When MoB2 (hexagonal, microhardness, 50 g load) is measured, the Vickers hardness is 1380 kgf/mm².

When Ti2N (film, 0.25 N load, 6.5 um film, low-pressure plasma deposition at 300 C) is measured, the Vickers hardness is 2800 kgf/mm².

Researchers measured CrB (HV 0.05 (50 gf load)) and found that its Vickers hardness is 2140 kgf/mm².

Researchers measured Co (99.98% Co, zone refined, 1173 K) and found that its Vickers hardness is 17 kgf/mm².

When Mo0.9669Ir0.0331 (411 K) is measured, the Vickers hardness is 379 kgf/mm².

When Fe (approximate value, pure iron) is measured, the Vickers hardness is 60 kgf/mm².

Researchers measured TiN (cubic (fcc)) and found that its Vickers hardness is 2100 kgf/mm².

When Ir (773 K) is measured, the Vickers hardness is 138 kgf/mm².

When Al11Co18Cr22Fe22Mn5Ni22 (nominal composition) is measured, the Vickers hardness is 198 kgf/mm².

Researchers measured NaClO3 and found that its Vickers hardness is 107 kgf/mm².

Researchers measured Au0.7Pt0.3 (single-phase solid solution) and found that its Vickers hardness is 150 kgf/mm².

When Co (polycrystal, sintered, 99.65% Co, 294 K) is measured, the Vickers hardness is 178 kgf/mm².

Researchers measured SiC (microhardness, 50 g load) and found that its Vickers hardness is 3500 kgf/mm².

When Al2O3 (sapphire, HV10, 298 K) is measured, the Vickers hardness is 1800 kgf/mm².

Researchers measured Fe3Al (Fm-3m, D03, annealed 100 h at 750 K) and found that its Vickers hardness is 308 kgf/mm².

Researchers measured B4C and found that its Vickers hardness is 2800 kgf/mm².

When Au0.78Pt0.22In2 is measured, the Vickers hardness is 139 kgf/mm².

Researchers measured Ru (99.9% pure) and found that its Vickers hardness is 350 kgf/mm².

When Si3N4 (ceramic, typical engineering ceramic, HV0.5) is measured, the Vickers hardness is 1650 kgf/mm².

Researchers measured Au (1073 K) and found that its Vickers hardness is 4 kgf/mm².

When Zr0.92Tm0.08O1.96 (polycrystal, tetragonal, arc-melted, 50 g load, nominal composition) is measured, the Vickers hardness is 1900 kgf/mm².

Researchers measured CoCrFeNi and found that its Vickers hardness is 100 kgf/mm².

When CrN is measured, the Vickers hardness is 1180 kgf/mm².

Researchers measured Pt0.899Ir0.101 (annealed) and found that its Vickers hardness is 120 kgf/mm².

When Ti0.6Nb0.4 (annealed and quenched, read from smoothed curve through data) is measured, the Vickers hardness is 160 kgf/mm².

When Mg85Y10Cu5 (amorphous, melt-spun metallic glass) is measured, the Vickers hardness is 205 kgf/mm².

Researchers measured W (polycrystal, 200 g load, swaged and annealed) and found that its Vickers hardness is 379 kgf/mm².

Researchers measured W2B5 (hexagonal) and found that its Vickers hardness is 2700 kgf/mm².

Researchers measured Pt0.916W0.084 (polycrystal, annealed, typical value, composition converted from wt%) and found that its Vickers hardness is 180 kgf/mm².

Researchers measured Ta (bcc, 293 K) and found that its Vickers hardness is 65 kgf/mm².

When Mo0.898Re0.102 (411 K) is measured, the Vickers hardness is 179 kgf/mm².

Researchers measured Pd (99.99% pure, vacuum annealed 3 h at 1300 C, 293 K) and found that its Vickers hardness is 47 kgf/mm².